Values from experiment

formula, source, superconducting temperature [K]
"Nb0.8B2 (P6/mmm, AlB2 type, arc-melted)", experimental, 4
"UPt3 (hexagonal, midpoint, upper of two split transitions)", experimental, 0.49
Ag7O8(NO3) (clathrate), experimental, 1
"NbC (Fm-3m, NaCl type, 0.5-3% vacancies)", experimental, 12
Ba(Fe0.56Ru0.44)2As2 (122-type), experimental, 22
K3C60 (powder), experimental, 17.8
"Nb3Sn (Pm-3n, A15, bronze-processed layer, no Ti or In added, reacted 700 C 156 h)", experimental, 17.66
HgBa2Ca2Cu3O8 (optimally doped), experimental, 133
Bi2Sr2CaCu2O8, experimental, 80
"YBa2Cu3O6.50 (ceramic, orthorhombic, air quenched from 500 C, about 20% diamagnetic shielding)", experimental, 37
"Ti55Nb30Si15 (amorphous, before cold rolling)", experimental, 4.9
Os3Th7, experimental, 1.51
NiZr2, experimental, 1.52
"TlBaSrCuO5 (P4/mmm, tetragonal, slow cooled in nitrogen, oxygen content lowered)", experimental, 43
Ti0.27Zr0.30Nb0.43 (as-cast), experimental, 8.6
"MgB2 (polycrystal, approximate, in-situ powder-in-tube Fe-sheathed tape)", experimental, 36.8
"YBa2Cu3O7 (film, MOCVD film)", experimental, 92
"Tl0.5Pb0.5Sr2Ca0.8Y0.2Cu2O7 (Tl1212, maximum of Y series)", experimental, 108
"Tl2Ba2Ca2Cu3O10 (I4/mmm, 2223)", experimental, 127
"Ba0.6K0.4BiO3 (powder, cubic perovskite)", experimental, 29.8
"SrPt2 (Fd-3m, C15)", experimental, 0.7
"C (Fd-3m, film, diamond, heavily boron-doped, polycrystalline CVD thick film, zero resistivity)", experimental, 8.3
TmBa2Cu3O7 (oxygen content nominal), experimental, 97
"Si2Th (α, C_c)", experimental, 3.16